Measured properties

formula & method & melting point [°C] \\
\hline
Tl (rounded to nearest 10 C) & experiment & 300 \\